Measured properties

compound & method & optical gap [eV] \\
\hline
In2O3 (film, direct, Zn-doped, 2 at.% Zn/In in solution, Tauc plot) & experiment & 3.49 \\
CuInSe2 (film, near-stoichiometric film, Cu:In:Se = 24.6:24.9:50.5, deposited at 350 C, transmission and reflectance) & experiment & 0.94 \\